Experimental results

## Ni (at 10000 nm, polished surface, 298 K)
Measured results
reflectance: 98 %

## Cu5FeS4 (at 589 nm, bornite)
Measured results
reflectance: 21.5 %

## FeS2 (Pnnm, at 700 nm, marcasite, R1, lower of two polarisations, polished section)
Measured results
reflectance: 46.2 %

## Pb9As4S15 (at 400 nm, gratonite, mean over grains, unpolarised, in air)
Measured results
reflectance: 38.1 %

## Au (film, at 400 nm, normal incidence, mirror coating)
Measured results
reflectance: 38.7 %

## Si (at 357 nm, polished surface)
Measured results
reflectance: 60 %

## W (at 308 nm)
Measured results
reflectance: 45 %

## Pb21Sb23S55Cl (at 700 nm, dadsonite, R2, higher of two polarised values)
Measured results
reflectance: 37.1 %

## Ir (at 124 nm)
Measured results
reflectance: 17.5 %

## Ag2Se (P212121, at 580 nm, naumannite, R2, maximum for anisotropic section)
Measured results
reflectance: 36.2 %

## Al2SiO4F2 (at 22000 nm, topaz, natural crystal, along a)
Measured results
reflectance: 57.2 %

## RuAsS (at 656 nm, ruarsite, natural mineral, polished section)
Measured results
reflectance: 45.1 %